[measured] GaTe: heat of fusion = 38.2 kJ/mol
[measured] H3PO3 (orthorhombic): heat of fusion = 12.84 kJ/mol